Laboratory data

| compound | standard entropy [J/(mol K)], measured |
|---|---|
| CaCrO4 (tetragonal) | 134 |
| Sb2S3 (orthorhombic) | 182 |
| NiI2 (trigonal, 298 K) | 141 |
| CaWO4 (298 K) | 126 |